PtNb has no band gap: it is a metal.

Ce₃PtIn₁₁ is metallic, so its band gap is 0 eV.